Some typical values of the gap are 0 eV for USnAu and 0 eV for UIr3.